Q: What transition pressure has been measured for Pr (distorted fcc, to alpha-U structure, approximate)?
A: 20 GPa.

Q: What transition pressure has been measured for YPO4 (I41/amd, xenotime, to monazite, onset, hydrostatic)?
A: 14.6 GPa.